| formula | formation enthalpy [kJ/mol], experimental |
|---|---|
| TiO2 (I41/amd, anatase, 298 K) | -945 |